formula & method & density [g/cm³] \\
\hline
TiO2 (P42/mnm, rutile, average specific gravity) & experiment & 4.26 \\
Ag5SbS4 (stephanite) & experiment & 6.2 \\
SnS (herzenbergite) & experiment & 5.22 \\
Bi2Se3 (R-3m, tetradymite) & experiment & 7.51 \\
KCl (sylvite) & experiment & 1.991 \\
Eu2GeSe4 (β, monoclinic, calculated from X-ray cell, 673 K) & experiment & 5.77 \\
Lu (P63/mmc, hcp, 293 K) & experiment & 9.84 \\
Pu (Fm-3m, δ, ccp, phase stable 590-726 K) & experiment & 15.92 \\